Laboratory data

compound	unit cell (experimental)
Be3Al2Si6O18 (beryl)	a = 9.209 Å, c = 9.19 Å
Nb5Si3 (I4/mcm, α, Cr5B3 type)	a = 6.571 Å, c = 11.889 Å